Laboratory data

formula, source, bond length [Å]
"Rb3BiBr6 (average of six bonds, for Bi-Br)", lab-measured, 2.849
"MgCO3 (magnesite, cation-oxygen distance, six-fold site mean, for Mg-O)", lab-measured, 2.102
"Ba0.9Sr0.1Fe2O4 (Cmc21, orthorhombic, for Ba-O)", lab-measured, 2.8163
"CaSi2 (R-3m, CaSi2 type, average, for Ca-Si)", lab-measured, 2.992
"Cs2S6 (shortest, terminal bond of S6 chain, for S-S)", lab-measured, 1.99
"Rb (Im-3m, bcc, for Rb-Rb)", lab-measured, 4.84
RhF3 (for Rh-F), lab-measured, 1.98
"Mo3Si (Pm-3n, V3Si type, for Mo-Si)", lab-measured, 2.73
"HgS (cinnabar, along the chains, for Hg-S)", lab-measured, 2.39
"Ca2NaHSi3O9 (mean over SiO4 tetrahedra, for Si-O)", lab-measured, 1.63
"K3Pd(SO3)2HCl2 (Cmc21, orthorhombic, for Pd-S)", lab-measured, 2.254
"BaCrO3 (R-3m, 27R, average, face-sharing octahedra, for Cr-Cr)", lab-measured, 2.63